Reported measurements

composition	thermal conductivity (experimental) [W/(m K)]
TiNiSn0.95Sb0.05 (polycrystal, half-Heusler, total, ball-milled and shock-compacted, submicron grains, 298 K)	5.5
TiO2 (ceramic, sintered, 0% porosity, 700 K)	5